compound, source, unit cell
"MgAl2O4 (Fd-3m, spinel, natural ruby spinel, Cr, Fe, V and Zn impurities)", measured, a = 8.09 Å
"Bi2K (Fd-3m, C15 (Cu2Mg type))", measured, a = 9.52 Å
Rh3Sn2 (NiAs type), measured, a = 4.34 Å
Dy2Si2O7 (orthorhombic), measured, "a = 13.74 Å, b = 5.01 Å, c = 8.26 Å"
GeI2, measured, "a = 4.25 Å, c = 6.83 Å"
"Mo5SiB2 (I4/mcm, tetragonal)", measured, "a = 6 Å, c = 11.03 Å"
"RbC60 (powder, orthorhombic polymer, 298 K)", measured, "a = 9.11 Å, b = 10.1 Å, c = 14.21 Å"
"CrCoF5(H2O)7 (powder, triclinic, 298 K)", measured, "a = 6.53 Å, b = 8.91 Å, c = 10.45 Å"
"SrAlF5 (P4, BaFeF5 type)", measured, a = 14.09 Å
"U (P42/mnm, β, high-temperature phase, stable 942-1049 K)", measured, "a = 10.76 Å, c = 5.66 Å"
"MnO(OH) (manganite, B21/d setting)", measured, "a = 8.86 Å, b = 5.24 Å, c = 5.7 Å"
"EuO (Fm-3m, NaCl type, 298 K)", measured, a = 5.14 Å
"AuCN (P6mm, hexagonal)", measured, "a = 3.4 Å, c = 5.08 Å"
"Mn (α, complex cubic (58 atoms))", measured, a = 8.91 Å
"LiMn2O4 (Fd-3m, powder, spinel, main phase of nominal Li1.06Mn2O4 sample)", measured, a = 8.23 Å
"NaNO3 (R-3c, nitratine)", measured, a = 5.07 Å
NaAg(NO2)2 (orthorhombic), measured, "a = 7.89 Å, b = 10.62 Å, c = 10.83 Å"
"TiO2 (P42/mnm, rutile)", measured, "a = 4.58 Å, c = 2.95 Å"
"Pb9As13S28 (liveingite, monoclinic)", measured, b = 70.49 Å
Al2O3 (χ), measured, "a = 5.57 Å, c = 8.64 Å"
Mn3(B(OH)4)(PO4)(OH)2 (seamanite), measured, "a = 7.81 Å, b = 15.11 Å, c = 6.69 Å"
"SiO2 (P41212, keatite)", measured, "a = 7.46 Å, c = 8.61 Å"
"Nd2Ru2O7 (Fd-3m, pyrochlore)", measured, a = 10.33 Å
"AgAlO2 (P63/mmc, 2H)", measured, "a = 2.9 Å, c = 12.22 Å"